Laboratory data

Researchers measured C (Fd-3m, diamond, synthetic type IIA, 99% C13 in feed methane, 298 K) and found that its thermal conductivity is 21.8 W/(cm K).
Researchers measured Mg (hcp, 298 K) and found that its thermal conductivity is 1.5 W/(cm K).